Experimental results

## H2O (ice, ice, approximate value, 258 K)
Lab-measured results
density: 0.92 g/cm³

## AlF3(H2O)3 (β, 298 K)
Lab-measured results
density: 2.1 g/cm³

## Sr3GaAs3 (orthorhombic, 200 K)
Lab-measured results
density: 4.6 g/cm³

## FeO (wuestite)
Lab-measured results
density: 6 g/cm³